Laboratory data

CsCl (for Cs-Cl) by measurement -> bond length 3.56 Å
Mg2SiO4 (Pnma, forsterite, Si-O(2) bond, for Si-O, 803 K) by measurement -> bond length 1.656 Å
Nb6Sn5 (oI44, in Nb chains along [100], for Nb-Nb) by measurement -> bond length 2.83 Å
Zn (hcp, neighbours within basal plane, for Zn-Zn, in the basal plane) by measurement -> bond length 2.66 Å
MnCoSi (Pnma, TiNiSi type, shortest Mn-Mn distance, for Mn-Mn, 298 K) by measurement -> bond length 3.087 Å
As (R-3m, grey, A7, for As-As, 293 K) by measurement -> bond length 2.518 Å
CdUO4 (R-3m, powder, α, for U-O) by measurement -> bond length 1.98 Å
Ni3P (I-4, schreibersite-type tetragonal, shortest Ni-Ni distance, Ni(I)-Ni(I), for Ni-Ni, 298 K) by measurement -> bond length 2.425 Å
Mn8O10Cl3 (I4/mmm, tetragonal, Mn(1) site, shorter distance, for Mn-O, 298 K) by measurement -> bond length 1.87 Å
H2SO4 (shorter of the listed distances for this pair, for S-O) by measurement -> bond length 1.426 Å
CdTe (F-43m, powder, zincblende, for Cd-Te) by measurement -> bond length 2.8 Å
Y2O3 (Ia-3, cubic C-type (bixbyite), S6 site, all six equal, for Y-O) by measurement -> bond length 2.288 Å
Si3N4 (P31c, α, average Si-N, for Si-N) by measurement -> bond length 1.738 Å
Pa (fcc, for Pa-Pa) by measurement -> bond length 3.55 Å
H2O (ice Ih, apparent, disordered H, corrected for thermal motion, for O-H, along c, 123 K) by measurement -> bond length 1.008 Å
P (beta-P4 (white), low-temperature modification, for P-P) by measurement -> bond length 2.204 Å